It takes 2.08 eV to lift an electron across the energy gap of arsenous iodide (AsI3).

E_g(aluminium arsenide) = 2.16 eV.